{"formula": "CdS (highest experimental value, Hall, 77 K)", "source": "experimental", "electron mobility [cm²/(V s)]": 5000}
{"formula": "ZnSnN2 (amorphous, film, n-type, annealed at 300 °C, X-ray amorphous with 5-10 nm crystallites, Hall)", "source": "experimental", "electron mobility [cm²/(V s)]": 0.988}
{"formula": "InN (polycrystal, 5e+16 carriers per cm³, wurtzite)", "source": "experimental", "electron mobility [cm²/(V s)]": 1800}
{"formula": "ZnO (film, 7.6e+15 carriers per cm³, nominally intrinsic, vapor cooling condensation film, Hall, 298 K)", "source": "experimental", "electron mobility [cm²/(V s)]": 2.1}
{"formula": "Ga2O3 (film, 1.1e+20 carriers per cm³, β, Si-doped, homoepitaxial PLD film on (010) substrate, Hall)", "source": "experimental", "electron mobility [cm²/(V s)]": 29.1}
{"formula": "GaAs (relatively pure sample, 300 K)", "source": "experimental", "electron mobility [cm²/(V s)]": 8000}
{"formula": "Si (9e+15 carriers per cm³, minority carriers, p-type Czochralski, compensated with B and P; carrier density is of holes)", "source": "experimental", "electron mobility [cm²/(V s)]": 733}
{"formula": "Mg2Ge (Fm-3m, antifluorite, 298 K)", "source": "experimental", "electron mobility [cm²/(V s)]": 520}
{"formula": "InSb (pure material, phonon-limited, 300 K)", "source": "experimental", "electron mobility [cm²/(V s)]": 80000}
{"formula": "InP (1e+16 carriers per cm³, n-type, Si-doped, compensated, 297 K)", "source": "experimental", "electron mobility [cm²/(V s)]": 2700}
{"formula": "Al0.22Ga0.78As (film, 1.7e+18 carriers per cm³, n-type, Sn-doped, MBE grown at 630 C, 78 K)", "source": "experimental", "electron mobility [cm²/(V s)]": 1095}
{"formula": "InAs0.07Sb0.93 (film, 4.3e+15 carriers per cm³, n-type, recrystallized 3.5 um film, Hall, 77 K)", "source": "experimental", "electron mobility [cm²/(V s)]": 110000}
{"formula": "IrSb3 (Im-3, 7.2e+17 carriers per cm³, skutterudite, n-type, 298 K)", "source": "experimental", "electron mobility [cm²/(V s)]": 10}
{"formula": "Al0.2Ga0.8N (film, Si-doped n-type, highest value measured, on sapphire, Hall, 298 K)", "source": "experimental", "electron mobility [cm²/(V s)]": 80}
{"formula": "CdIn2Se4", "source": "experimental", "electron mobility [cm²/(V s)]": 22}
{"formula": "Si0.89Ge0.11 (amorphous, film, hydrogenated (a-Si1-xGex:H), glow discharge, drift, 300 K)", "source": "experimental", "electron mobility [cm²/(V s)]": 0.4}